Experimental results

| composition | elastic constant C33 [GPa], measured |
|---|---|
| C (graphite, along c) | 36.5 |
| CaCO3 (R-3c, calcite, 498 K) | 82.74 |
| SiC (hexagonal, 298 K) | 564 |
| ZnO (film, c-axis-oriented sputtered film on Al2O3, effective constants) | 208 |